Experimental results

When CaAl2Si4O12(H2O)6 (chabazite) is measured, the density is 2.1 g/cm³.

Researchers measured W (Im-3m, bcc) and found that its density is 19 g/cm³.

When PI3 (hexagonal) is measured, the density is 4.2 g/cm³.

Researchers measured Na2CO3 (293 K) and found that its density is 2.5 g/cm³.

When LiAs is measured, the density is 3.8 g/cm³.

When Mn2AsO4(OH) (eveite) is measured, the density is 3.7 g/cm³.

When Sb (R-3m, A7, 293 K) is measured, the density is 6.7 g/cm³.

When ZnPdF6 (R-3, LiSbF6 type) is measured, the density is 4.9 g/cm³.

When PbFe12O19 (P63/mmc, magnetoplumbite, calculated from X-ray cell) is measured, the density is 5.7 g/cm³.

Researchers measured NaNd3GeS7 (hexagonal, calculated from X-ray cell) and found that its density is 4.9 g/cm³.

When SiO2 (amorphous, vitreous silica, unirradiated) is measured, the density is 2.2 g/cm³.

When CdGa2Se4 (I-4) is measured, the density is 5.3 g/cm³.

When As2O3 (claudetite (monoclinic)) is measured, the density is 4.2 g/cm³.

Researchers measured Ti3B4 and found that its density is 4.6 g/cm³.

When LuH3 (hexagonal) is measured, the density is 8.4 g/cm³.

When Ag2S2O6(H2O)2 (orthorhombic) is measured, the density is 3.6 g/cm³.